LiMo6S8 is a metal, with no band gap. Li2CuMo2O8 ($E_g$ = 1.54 eV) is a semiconductor.